Values from experiment

compound	cohesive energy (lab-measured) [kcal/mol]
Ca (heat of sublimation to atoms at 25 C, 298 K)	42.2